Reported measurements

Q: What Vickers hardness has been measured for Ta (bcc, Meyer hardness, 1.08 HV, load about 2 N)?
A: 0.972 GPa.

Q: What Vickers hardness has been measured for Zr2WP2O12 (ceramic, sintered with MgO additive, about 97% dense)?
A: 4.4 GPa.

Q: What Vickers hardness has been measured for NaCl (mean of three loads, largest crystal face)?
A: 0.183 GPa.

Task: give the experimental result for VN0.70 (Fm-3m, B1 (NaCl), 300 K).
Answer: Vickers hardness 13 GPa

Q: What Vickers hardness has been measured for CrB2 (ceramic, hot pressed, fully dense)?
A: 16 GPa.

Task: give the experimental result for HfC (298 K).
Answer: Vickers hardness 26.1 GPa

Task: give the experimental result for Cr3C2 (orthorhombic, load 0.05 kgf).
Answer: Vickers hardness 13 GPa

Task: give the experimental result for ZnO.
Answer: Vickers hardness 2 GPa